Reported measurements

| composition | refractive index, experimental |
|---|---|
| CaY2(CO3)4(H2O)6 (at 589 nm, kimuraite, natural mineral, about a fifth of Y replaced by lanthanides, greatest principal value) | 1.626 |